The band gap of CoSc is 0 eV, as it is metallic.

CoSbS exhibits a band gap of 0.69 eV.

CoSe2 is a metallic conductor, and has no band gap.

CeCoGe3 is a metal, with no band gap.